formula & method & reflectance [%] \\
\hline
PbTeCl2 (at 400 nm, kolarite, R2, maximum) & experiment & 26.1 \\
AsS (realgar, visible light) & experiment & 18.5 \\
Cu (at 10600 nm) & experiment & 98.4 \\
PtSn (P63/mmc, at 640 nm, niggliite, R2, higher of two polarisations, natural mineral) & experiment & 64.4 \\
Ag (film, at 10000 nm, normal incidence, mirror coating) & experiment & 99.5 \\
Zn (at 650 nm, mechanically polished) & experiment & 74 \\
Cu3AsS4 (at 420 nm, enargite, minimum) & experiment & 27 \\
NiS (millerite, white light, natural mineral, mean value) & experiment & 57 \\
FeAsS (at 540 nm, arsenopyrite, R2 orientation) & experiment & 52 \\
NiS2 (Pa-3, at 640 nm, vaesite) & experiment & 32 \\
FeTiO3 (R-3, at 540 nm, ilmenite, maximum) & experiment & 20 \\
GaAs (at 826.6 nm) & experiment & 32.7 \\